Laboratory data

As measured, CuAgSe (eucairite, from approximate subcell structure, for Ag-Se) is found to have a bond length of 2.67 Å.